composition & method & Debye temperature [K] \\
\hline
Zr0.9Hf0.1Zn2 (Fd-3m, cubic Laves, MgCu2 type, calorimetric) & experiment & 333 \\
V (from low-temperature heat capacity, calorimetric) & experiment & 380 \\